| compound | second-harmonic coefficient [pm/V], experimental |
|---|---|
| LiNbO3 (at 1152 nm, trigonal, d31) | -4.35 |
| KNbO3 (d32) | -12.8 |
| Ag3AsS3 (proustite, d31) | 12.6 |
| Se (at 28000 nm, d11) | 184 |